| formula | Debye temperature [K], measured |
|---|---|
| TlBr (cubic) | 116 |
| Mo0.59C0.41 (Fm-3m, α, B1 (NaCl type), counted per Mo atom only; nominal composition; small amount of η phase, calorimetric) | 610 |